Q: What breakdown field has been measured for InSb?
A: 0.001 MV/cm.

Q: What breakdown field has been measured for SiC (P63mc, 4H)?
A: 3.1 MV/cm.

Q: What breakdown field has been measured for NaBr (d.c., 298 K)?
A: 0.83 MV/cm.

Q: What breakdown field has been measured for BN (hexagonal)?
A: 8 MV/cm.

Q: What breakdown field has been measured for GaAs (approximate, abrupt junction, impurity concentration 4e15 cm-3)?
A: 0.4 MV/cm.

Task: give the experimental result for GaAs.
Answer: breakdown field 0.7 MV/cm

Q: What breakdown field has been measured for SiO2 (amorphous, fused quartz, typical approximate electric strength of bulk insulator)?
A: 0.13 MV/cm.

Q: What breakdown field has been measured for SiO2 (amorphous, film)?
A: 11 MV/cm.

Q: What breakdown field has been measured for GaN (P63mc, wurtzite, n-type, doping 1e17 cm-3)?
A: 3.8 MV/cm.

Task: give the experimental result for KCl (average, strain-free crystals).
Answer: breakdown field 0.93 MV/cm

Task: give the experimental result for SrTiO3 (film, film with permittivity 183).
Answer: breakdown field 1.1 MV/cm

Task: give the experimental result for Ga2O3 (film, monoclinic, polycrystalline, dry thermal oxide on GaN).
Answer: breakdown field 0.2 MV/cm

Task: give the experimental result for SiO2 (quartz, dc, 0.005 cm thick, 293 K).
Answer: breakdown field 5 MV/cm

Task: give the experimental result for GaN (film, cubic, leaky film, thickness about 50 nm inferred from capacitance, 298 K).
Answer: breakdown field 4 MV/cm

Q: What breakdown field has been measured for Ta2O5 (film, anodic 2200 A film, evaporated Al counterelectrode, onset of current increase)?
A: 1.09 MV/cm.

Q: What breakdown field has been measured for HfO2 (film)?
A: 6 MV/cm.